V(NH3)6Br2 (powder, face-centred cubic, isomorphous with [Ni(NH3)6]Br2) was studied experimentally, and its unit cell equals a = 10.5 Å.
CeTe (Fm-3m, NaCl type) was studied experimentally, and its unit cell equals a = 6.35 Å.
AuGa (MnP type) was studied experimentally, and its unit cell equals a = 6.4 Å, b = 6.27 Å, c = 3.42 Å.
As measured, Mn0.96Ti0.03S (Fm-3m, α, quenched from 1150 C) is found to have a unit cell of a = 5.21 Å.
Hf0.5Mo0.5C (Fm-3m, B1) was studied experimentally, and its unit cell equals a = 4.45 Å.
Nb4N3 (I4/mmm, γ) was studied experimentally, and its unit cell equals a = 4.39 Å, c = 8.68 Å.
As measured, UO4(H2O)2 (powder, metastudtite, Pnma setting) is found to have a unit cell of a = 8.42 Å, b = 8.77 Å, c = 6.49 Å.
As measured, KInSnSe4 (β, monoclinic) is found to have a unit cell of a = 7.77 Å, b = 12.46 Å, c = 18.66 Å.
As measured, TaS2 (P63/mmc, 2H (C27)) is found to have a unit cell of a = 3.32 Å.
As measured, CsB3O5 (orthorhombic) is found to have a unit cell of a = 6.18 Å, b = 8.48 Å, c = 9.17 Å.
Sr2VO4Cl (spodiosite type, orthorhombic) was studied experimentally, and its unit cell equals a = 7.43 Å, b = 11.36 Å, c = 6.54 Å.
As measured, GaS (hP8) is found to have a unit cell of a = 3.58 Å, c = 15.5 Å.
As measured, CrFe (P42/mnm, D8b (sigma)) is found to have a unit cell of a = 8.8 Å, c = 4.56 Å.
Mg0.9686Co0.0314O (Fm-3m, powder, rock salt (MgO type), high-surface-area powder, outgassed at 700 C in vacuo) was studied experimentally, and its unit cell equals a = 4.21 Å.
LaSn3 (Pm-3m, ordered Cu3Au type) was studied experimentally, and its unit cell equals a = 4.78 Å.
CaZrO3 (ceramic, orthorhombic, 0.5 mol% SiO2 added) was studied experimentally, and its unit cell equals a = 5.59 Å, b = 5.76 Å, c = 8.02 Å.
As measured, FePt (P4/mmm, L1_0) is found to have a unit cell of a = 3.84 Å, c = 3.75 Å.
TbVO4 (I41/amd) was studied experimentally, and its unit cell equals a = 7.18 Å, c = 6.33 Å.
La (P63/mmc, α, A3, 298 K) was studied experimentally, and its unit cell equals a = 3.78 Å.
Sb (rhombohedral) was studied experimentally, and its unit cell equals a = 4.31 Å.
KC48 (stage 4, two-layer repeat) was studied experimentally, and its unit cell equals c = 30.98 Å.
As measured, K0.33TaS2(H2O)0.6 (P-62c) is found to have a unit cell of a = 3.34 Å, c = 18.18 Å.
NbNi1.5Ge0.5 (P63/mmc, MgZn2 type) was studied experimentally, and its unit cell equals a = 4.88 Å, c = 7.88 Å.
As measured, GdB6 (Pm-3m, CaB6 type) is found to have a unit cell of a = 4.11 Å.
As measured, Cd2P4O12 (Cu2P4O12 type cyclotetraphosphate) is found to have a unit cell of a = 12.32 Å, b = 8.63 Å, c = 10.38 Å.
As measured, Tl0.64Pb0.2Bi0.16Sr2Ca2Cu3O9 (ceramic, 1223, nominal Tl:Pb:Bi ratio) is found to have a unit cell of a = 3.82 Å, c = 15.29 Å.
Al63.6Cu24.5Fe11.9 (P1 pentagonal quasicrystal, period along fivefold axis) was studied experimentally, and its unit cell equals c = 52.31 Å.
As measured, MnO2 (P42/mnm, polianite (rutile type)) is found to have a unit cell of a = 4.44 Å.
SrSc2(SeO3)4 was studied experimentally, and its unit cell equals a = 9.03 Å, b = 15.68 Å, c = 8.27 Å.
As measured, BaSO4 (barite, 299 K) is found to have a unit cell of a = 8.88 Å, b = 5.45 Å, c = 7.15 Å.
FeGe2 (I4/mcm, Fe2B type) was studied experimentally, and its unit cell equals a = 5.9 Å, c = 4.99 Å.
As measured, LaC2 (cubic, KCN type, 1333 K) is found to have a unit cell of a = 6.02 Å.